Experiment gives Ag (at 700 nm, thick layer) a reflectance of 96 %.
Experiments find that PbSnS2 (Pnma, at 400 nm, teallite, R2, polished section) has a reflectance of 48 %.
Experiment gives TlCu5SbS2 (at 400 nm, rohaite, R1, minimum for polarised light) a reflectance of 28 %.
Experiment gives Hg3(CO3)(OH)(H2O)2 (Pbca, at 546 nm, peterbaylissite, R2, higher of two polarised values, in air) a reflectance of 12 %.
Experiment gives Ni (at 3000 nm, fcc) a reflectance of 87 %.
Experiments find that Te (P3121, at 660 nm, trigonal, along c) has a reflectance of 65 %.
Experiment gives CuFeS2 (at 420 nm, chalcopyrite, maximum) a reflectance of 18 %.
Experiment gives Bi (at 650 nm, polished surface, 293 K) a reflectance of 68 %.